Experimental results

compound	unit cell (experimental)
Th3Al2 (tetragonal)	a = 8.13 Å, c = 4.22 Å
HI (tetragonally distorted fcc, 125 K)	a = 6.2 Å
Fe (α, cI2, 298 K)	a = 2.866 Å
Bi2Sr2Ca3Cu4O12 (film, n=4 (2234), c-axis oriented MBE film, nominal composition, oxygen content not determined)	c = 43 Å
UGa (UGa type)	b = 7.6 Å, c = 9.42 Å
Mg2Ge (Fm-3m, antifluorite)	a = 6.385 Å
Ga2O3 (Fd-3m, γ (defective spinel))	a = 8.24 Å
Pd3Hf (P63/mmc, D0_24)	a = 5.593 Å, c = 9.193 Å
Ti0.603N0.397 (film, annealed at 700 C, compressive stress 0.27 GPa)	a = 4.243 Å
MnY3AlS7 (P63)	a = 9.626 Å, c = 6.12 Å
KH2PO4 (I-42d, tetragonal, 298 K)	a = 7.453 Å, c = 6.975 Å
Cs2RuO4 (β-K2SO4 type)	a = 8.512 Å, b = 6.475 Å, c = 11.458 Å
Th6Mn23 (Fm-3m, D8a)	a = 12.443 Å
Sb2S3 (stibnite)	b = 11.3 Å, c = 3.84 Å
KNi(H2O)2Al2(PO4)3 (monoclinic)	a = 13.075 Å, b = 10.114 Å, c = 8.72 Å
Ga2Ho (P6/mmm, AlB2 type)	a = 4.189 Å, c = 4.063 Å
KAlSi3O8 (I4/m, hollandite)	a = 9.315 Å, c = 2.723 Å
GdF3 (P-3c1, hexagonal LaF3 type, high-temperature modification)	a = 7.06 Å, c = 7.2 Å
YCo3H1.75 (R-3m, powder, PuNi3 type)	a = 5.012 Å, c = 26.57 Å
BiNa (P4/mmm, L1_0 (AuCu type))	a = 4.9 Å, c = 4.8 Å
CeFeGe3 (I4mm, BaNiSn3 type)	c = 9.955 Å
Cd4GeSe6 (monoclinic)	a = 12.847 Å
CsAsSe3(H2O)0.5	a = 24.239 Å, b = 5.909 Å, c = 11.756 Å
CuAl6(PO4)4(OH)8(H2O)4 (turquois)	a = 7.49 Å, b = 9.95 Å, c = 7.69 Å